Reported measurements

formula & method & refractive index \\
\hline
CaB6O10(H2O)4 (at 589 nm, nobleite, least principal value) & experiment & 1.5 \\
SiC (at 690 nm, 298 K) & experiment & 2.62 \\
Bi (at 589.3 nm, bulk metal) & experiment & 1.9 \\
Al2(SO4)2(OH)2(H2O)9 (at 589 nm, lapparentite, natural, minor Na and Mg, middle principal value) & experiment & 1.47 \\
InSb (F-43m, zincblende, at band-gap photon energy, approximate, 298 K) & experiment & 4 \\
LiI (cubic) & experiment & 1.96 \\
C (Fd-3m, at 400 nm, diamond, Type IIa) & experiment & 2.4641 \\
Au (at 9180 nm) & experiment & 10.8 \\
C (Fd-3m, at 656.3 nm, diamond) & experiment & 2.4099 \\
LiAl(OH)PO4 (at 589 nm, montebrasite, middle principal value) & experiment & 1.623 \\
GaAs & experiment & 3.5 \\
RbH2PO4 (at 600 nm, in the basal plane) & experiment & 1.5067 \\
HFe(SO4)2(H2O)4 (Pnma, at 589 nm, rhomboclase, middle principal value) & experiment & 1.553 \\
Si (at 400 nm, 300 K) & experiment & 6 \\
CuTeO3(H2O)2 (P212121, at 589 nm, teineite, greatest principal value) & experiment & 1.791 \\
YAl3(BO3)4 (at 1062 nm, Nd-doped, along c) & experiment & 1.6869 \\